[measured] AuGeP: unit cell = a = 6.45 Å, b = 5.84 Å, c = 6.35 Å
[measured] SrB4O7: unit cell = a = 4.415 Å, b = 10.683 Å, c = 4.223 Å
[measured] ZrFe2 (P63/mmc, C36): unit cell = a = 4.988 Å, c = 16.32 Å
[measured] LiB3O5: unit cell = a = 8.447 Å, b = 7.379 Å, c = 5.136 Å
[measured] CaWO4 (I41/a, scheelite): unit cell = a = 5.257 Å, c = 11.372 Å
[measured] SeCl4 (α): unit cell = a = 16.433 Å
[measured] Cu1.79S (digenite, pseudocubic, Cu-rich side, 298 K): unit cell = a = 5.569 Å
[measured] Gd2WO6: unit cell = a = 16.69 Å, b = 11.19 Å, c = 5.427 Å
[measured] Ge7Sb2Te10 (cubic, high-temperature modification): unit cell = a = 5.992 Å
[measured] Y (Im-3m, bcc, high-temperature phase, stable above 1460 C): unit cell = a = 4.11 Å
[measured] LiOsO3 (R-3c, centrosymmetric R-3c, 300 K): unit cell = a = 5.07 Å, c = 13.224 Å
[measured] Nd2CuO4: unit cell = a = 3.94 Å
[measured] VB: unit cell = a = 3.058 Å, b = 8.026 Å, c = 2.97 Å
[measured] CdAl2Te4 (tetragonal, larger tetragonal superstructure cell): unit cell = a = 8.554 Å, c = 48.98 Å
[measured] PrP5O14 (monoclinic I): unit cell = a = 8.787 Å
[measured] MnO (fcc, 1773 K): unit cell = a = 4.552 Å